With a forbidden gap of around 1.55 eV, Rb₂Hg₆S₇ is a semiconductor.

$E_g$(Hg₃In₂Te₆) = 0.72 eV.